Reported measurements

Experiments find that HfO2 (film, solution-processed, annealed at 200 C) has a static permittivity of 12.5.
Experiment gives Ba(Co0.5W0.5)O3 (ceramic, at microwave frequency) a static permittivity of 19.
Experiment gives (Bi0.5Na0.5TiO3)0.77(Bi0.5K0.5TiO3)0.23 (at 1 kHz, 1 mol% Bi2O3 added) a static permittivity of 1261.
Experiments find that RbCl (Fm-3m, rock-salt, 300 K) has a static permittivity of 4.89.
Experiment gives Ca10(PO4)6(OH)2 (ceramic, hydroxyapatite, at 10 kHz, spark plasma sintered) a static permittivity of 11.7.
Experiments find that MnWO4 (along a) has a static permittivity of 19.1.
Experiment gives Pb0.85La0.15TiO3 (film, sol-gel film on Pt) a static permittivity of 210.
Experiment gives PbSO4 a static permittivity of 15.8.
Experiments find that (Sr0.1Ca0.9)3Ti2O7 (ceramic, at 2.5 GHz) has a static permittivity of 56.
Experiments find that AlN (ceramic, hot isostatically pressed) has a static permittivity of 8.9.
Experiments find that Al2O3 (typical substrate material) has a static permittivity of 9.8.
Experiment gives (Bi3TiNbO9)2(Bi4Ti3O12) (film, 2-1 intergrowth natural superlattice, at 1 MHz, film on Pt-coated Si) a static permittivity of 350.
Experiments find that PbTiO3 (amorphous, film, sputtered on glass at 200 C, 298 K) has a static permittivity of 120.
Experiment gives Ba3MgTa2O9 (ceramic, at microwave frequency) a static permittivity of 24.
Experiments find that ReSi2 (approximate, extrapolated from room-temperature reflectivity, free-carrier contribution subtracted, 0 K) has a static permittivity of 70.
Experiment gives PbZr0.2Ti0.8O3 (film, tetragonal perovskite, at 33 Hz, sol-gel film on Pt/Ti/Si) a static permittivity of 260.